Laboratory data

## Sn (Fd-3m, α (diamond), 200 K)
Measured results
linear thermal expansion coefficient: 4.7 10⁻⁶/K

## InP (F-43m, zinc blende, 300 K)
Measured results
linear thermal expansion coefficient: 4.55 10⁻⁶/K

## H2 (P63/mmc, hcp, parahydrogen, in equilibrium with vapor, along a, 5 K)
Measured results
linear thermal expansion coefficient: 33 10⁻⁶/K

## HfC0.99
Measured results
linear thermal expansion coefficient: 6.6 10⁻⁶/K

## Sn (tetragonal, 293 K)
Measured results
linear thermal expansion coefficient: 21 10⁻⁶/K

## BaHf0.9Y0.1O3 (cubic perovskite, oxygen-deficient O3-y, 290 to 1200 K)
Measured results
linear thermal expansion coefficient: 7.6 10⁻⁶/K

## Al0.9964Zr0.0036 (polycrystal, rapidly quenched foil, 1.2 wt% Zr, 723 K)
Measured results
linear thermal expansion coefficient: 27.95 10⁻⁶/K

## Na0.99Ag0.01Cl (NaCl doped with 1% Ag, 285 K)
Measured results
linear thermal expansion coefficient: 39.1 10⁻⁶/K

## Y3Al5O12
Measured results
linear thermal expansion coefficient: 7.04 10⁻⁶/K

## Al (commercial purity, grade L2)
Measured results
linear thermal expansion coefficient: 24 10⁻⁶/K

## Al2O3 (R-3c, sapphire, nominal handbook value)
Measured results
linear thermal expansion coefficient: 5.8 10⁻⁶/K

## HfB2 (ceramic, hexagonal, 293 to 1273 K)
Measured results
linear thermal expansion coefficient: 5.3 10⁻⁶/K

## Si3N4 (amorphous, film)
Measured results
linear thermal expansion coefficient: 3.6 10⁻⁶/K

## Si3N4 (P31c, α, bulk, 298 to 1773 K)
Measured results
linear thermal expansion coefficient: 3.66 10⁻⁶/K

## AlOOH (boehmite, along a, 300 K)
Measured results
linear thermal expansion coefficient: 9.7 10⁻⁶/K

## ZrO2 (approximate, 193 to 223 K)
Measured results
linear thermal expansion coefficient: 8 10⁻⁶/K